Reported measurements

composition	unit cell (experimental)
CsCN (Pm-3m, cubic)	a = 4.29 Å